Laboratory data

CrTe (P63/mmc, powder, NiAs type (B8)) by measurement -> unit cell a = 3.96 Å, c = 6.17 Å
Al4Ce (orthorhombic) by measurement -> unit cell a = 4.345 Å
H2O (P63/mmc, ice Ih, 175 K) by measurement -> unit cell a = 4.504 Å, c = 7.333 Å
AlPO4 (monoclinic) by measurement -> unit cell a = 37.386 Å, b = 5.045 Å, c = 26.222 Å
Mo2BC (Mo2BC type, orthorhombic) by measurement -> unit cell a = 3.086 Å, b = 17.35 Å, c = 3.047 Å
V2AlC (211 MAX phase) by measurement -> unit cell a = 2.91 Å, c = 13.1 Å
TmVO4 (I41/amd) by measurement -> unit cell a = 7.071 Å, c = 6.261 Å
Cu2S (I, high-digenite, cubic, 738 K) by measurement -> unit cell a = 5.725 Å
TlNO3 (III) by measurement -> unit cell a = 12.355 Å, b = 8.025 Å, c = 6.298 Å
RbLaTa2O7 (P4/mmm, powder, tetragonal layered perovskite) by measurement -> unit cell a = 3.881 Å, c = 11.121 Å
GaN (film, (0001) surface 1x1 periodicity, epitaxial layer on Al2O3, 298 K) by measurement -> unit cell a = 3.19 Å
H3PO3 (orthorhombic) by measurement -> unit cell a = 7.27 Å
Ca3(VO4)2 (R3c, II, trigonal, 298 K) by measurement -> unit cell a = 10.813 Å, c = 38.039 Å
TbFe10Cr2 (I4/mmm, ThMn12 type) by measurement -> unit cell a = 8.444 Å, c = 4.745 Å
K4Ni(NO2)6 by measurement -> unit cell a = 10.51 Å
KAl3Si3O10(OH)2 (muscovite (monoclinic)) by measurement -> unit cell a = 5.18 Å, b = 9.02 Å, c = 20.04 Å
CsGeCl3 (perovskite type) by measurement -> unit cell a = 5.47 Å
Rb3YF6 (I4/mmm, tetragonal) by measurement -> unit cell a = 6.55 Å, c = 9.4 Å
BiIn (P4/nmm, PH4I type (B10)) by measurement -> unit cell a = 5 Å, c = 4.77 Å
Tl2Ba2CaCu2O8 (2212) by measurement -> unit cell c = 29.2 Å
Al2Si4O10(OH)2 (pyrophyllite) by measurement -> unit cell a = 5.161 Å, b = 8.957 Å, c = 9.351 Å
PrTiO3 (orthorhombic perovskite, 298 K) by measurement -> unit cell a = 5.532 Å, b = 5.62 Å, c = 7.83 Å
LaOCl (P4/nmm, PbFCl type) by measurement -> unit cell a = 4.119 Å, c = 6.883 Å
Ba2Pb (oP12) by measurement -> unit cell a = 8.78 Å, b = 5.75 Å, c = 10.69 Å